Laboratory data

When Bi1.34CrNbO6 (Fd-3m, powder, pyrochlore) is measured, the unit cell is a = 10.455 Å.
Researchers measured Sn (tetragonal, 298 K) and found that its unit cell is a = 5.831 Å, c = 3.181 Å.
Researchers measured Ar (Fm-3m, fcc, higher-temperature entry of two) and found that its unit cell is a = 5.47 Å.
Researchers measured Ca2MnO3.9F0.1 (I4/mmm, powder, K2NiF4 type, along c, 298 K) and found that its unit cell is c = 12.04 Å.
Researchers measured TmTe (Fm-3m) and found that its unit cell is a = 6.353 Å.
When (Mg0.2Fe0.8)3Al2Si3O12 (almandite-pyrope, garnet, 296 K) is measured, the unit cell is a = 11.523 Å.
Researchers measured KAlSi3O8 (powder, microcline, potassium-exchanged natural feldspar) and found that its unit cell is a = 8.59 Å, b = 12.965 Å, c = 7.213 Å.
Researchers measured Mo6Te5I3 and found that its unit cell is a = 10.32 Å, c = 11.51 Å.
Researchers measured Ni3S2 (heazlewoodite, rhombohedral) and found that its unit cell is a = 5.746 Å, c = 7.134 Å.
When FeZnVO4 (Fd-3m, spinel) is measured, the unit cell is a = 8.424 Å.
Researchers measured Tl4SnS4 (monoclinic) and found that its unit cell is b = 8.28 Å.
When Co2MnSn (Fm-3m, D0_3) is measured, the unit cell is a = 5.985 Å.
Researchers measured MnAu2 (body-centred tetragonal) and found that its unit cell is c = 8.75 Å.
Researchers measured PbGa12O19 (P63/mmc, magnetoplumbite, along c) and found that its unit cell is c = 23.056 Å.
When CeRh3 (Pm-3m, Cu3Au type) is measured, the unit cell is a = 4.012 Å.
When Li (Fm-3m, γ (fcc), cold worked, below -201 °C) is measured, the unit cell is a = 4.388 Å.